Zn2AsO4(OH) (at 589 nm, adamite, birefringent, single value) | experimental | refractive index 1.74
SiC (at 589 nm, in the basal plane) | experimental | refractive index 2.648
SiO2 (amorphous, at 230.21 nm, 1101 K) | experimental | refractive index 1.5358
Fe2(OH)2(SO4)2(H2O)7 (at 589 nm, hohmannite, least principal value) | experimental | refractive index 1.559